Experimental results

When ZnIn2S4 (polytype VI_c) is measured, the unit cell is c = 74.04 Å.
Researchers measured KFe2C60 (powder, fcc, nominal composition, from Fe2+ chloride) and found that its unit cell is a = 14.28 Å.
When Hf2SnC (P63/mmc) is measured, the unit cell is a = 3.3 Å, c = 14.4 Å.
When Fe2Ca3(SiO4)3 (Ia-3d, andradite (garnet, S1_4)) is measured, the unit cell is a = 12.03 Å.
Researchers measured GdSi2 (GdSi2 type, along b) and found that its unit cell is b = 4.01 Å.
Researchers measured PtZn1.7 (powder, epsilon, hP2.7) and found that its unit cell is a = 4.111 Å, c = 2.745 Å.
Researchers measured Ti (Im-3m, β, bcc, 1173 K) and found that its unit cell is a = 3.32 Å.
Researchers measured Li0.5Fe2.5O4 (spinel, 293 K) and found that its unit cell is a = 8.33 Å.
When ZrC (Fm-3m, NaCl type) is measured, the unit cell is a = 4.67 Å.
Researchers measured La0.8Ba0.2Mn0.8Fe0.1Ti0.1O3 (polycrystal, perovskite, LaMnO3 type) and found that its unit cell is a = 5.519 Å, b = 5.554 Å, c = 7.818 Å.
When Th (Im-3m, bcc (W type), phase stable above 1360 C) is measured, the unit cell is a = 4.11 Å.
When CoTaV (P63/mmc, MgZn2 type (C14)) is measured, the unit cell is a = 4.893 Å, c = 7.909 Å.
Researchers measured LaSrFeO4 (K2NiF4 type) and found that its unit cell is a = 3.86 Å.
Researchers measured In2Fe2CuO7 (P63/mmc, (2,1)-type) and found that its unit cell is a = 3.352 Å, c = 28.87 Å.
Researchers measured MnB2 (hexagonal) and found that its unit cell is a = 3.009 Å, c = 3.037 Å.
Researchers measured Ir (fcc, 298 K) and found that its unit cell is a = 3.83 Å.
When Fe2O3 (R-3c, α, 600 K) is measured, the unit cell is a = 5.048 Å, c = 13.784 Å.
Researchers measured BiI3 (R-3, DO5) and found that its unit cell is a = 7.5 Å, c = 20.65 Å.
Researchers measured BP (cubic, 298 K) and found that its unit cell is a = 4.538 Å.
Researchers measured Sn24P19.3Cl0.8I7.2 (Pm-3n, type I clathrate) and found that its unit cell is a = 10.933 Å.
When CoSO4(H2O)6 (moorhouseite) is measured, the unit cell is a = 10.03 Å, b = 7.23 Å, c = 24.23 Å.
When CeSi is measured, the unit cell is a = 8.3 Å, b = 3.96 Å, c = 5.96 Å.
When InP (300 K) is measured, the unit cell is a = 5.868 Å.
Researchers measured Si3N4 (α, hexagonal) and found that its unit cell is c = 5.622 Å.